Reported measurements

Measurements on MgAl2O4 (Fd-3m, spinel, K' fixed at 4) yield a bulk modulus of 194 GPa. Measurements on W (bcc) yield a bulk modulus of 311 GPa. Measurements on W (Im-3m, bcc, derived from single-crystal elastic constants, 298 K) yield a bulk modulus of 310.4 GPa. Measurements on Hf (P63/mmc, hcp) yield a bulk modulus of 108 GPa. By experiment, one obtains for Fe (isothermal) a bulk modulus of 170 GPa. Measurements on P (powder, rhombohedral, high-pressure phase, extrapolated to zero pressure) yield a bulk modulus of 46 GPa. Measurements on Pb (isothermal, 298 K) yield a bulk modulus of 41 GPa. Measurements on Fe3C (powder, 300 K) yield a bulk modulus of 174 GPa. Measurements on MgSiO3 (perovskite, second-order Birch-Murnaghan fit, K'=4, 298 K) yield a bulk modulus of 258 GPa. Measurements on CaSi2O5 (C2/c, titanite structure, A2/a, isothermal, high-pressure phase, K' fixed at 4) yield a bulk modulus of 178.2 GPa. Measurements on BeO (P63mc, wurtzite, adiabatic, Hill average from single-crystal constants, 298 K) yield a bulk modulus of 224.4 GPa. Measurements on CuAlS2 (I-42d, chalcopyrite) yield a bulk modulus of 94 GPa. Measurements on YBa2Cu4O8 (powder, Birch fit below 0.7 GPa with B' = 39) yield a bulk modulus of 106 GPa. By experiment, one obtains for BN (F-43m, c-BN) a bulk modulus of 377 GPa. By experiment, one obtains for CaCO3 a bulk modulus of 71 GPa. By experiment, one obtains for CsBr (Pm-3m, CsCl type, mean cation polyhedral modulus, equals crystal's by symmetry) a bulk modulus of 15.5 GPa. Measurements on Hg2Cl2 (tetragonal, adiabatic, Hill average of single-crystal constants, 298 K) yield a bulk modulus of 20.83 GPa. By experiment, one obtains for UAs (6-coordinate) a bulk modulus of 100.7 GPa. Measurements on Re2N yield a bulk modulus of 401 GPa. By experiment, one obtains for TaV2 (Fd-3m, C15, at low temperatures) a bulk modulus of 200 GPa. By experiment, one obtains for KI (6-coordinated) a bulk modulus of 12.2 GPa. By experiment, one obtains for Ag (cubic, 298 K) a bulk modulus of 101.2 GPa. Measurements on Mg0.42Fe0.54O (Fm-3m, halite) yield a bulk modulus of 156 GPa. Measurements on NaCl (Fm-3m, rock salt, adiabatic, from single-crystal elastic constants, 293 K) yield a bulk modulus of 24 GPa.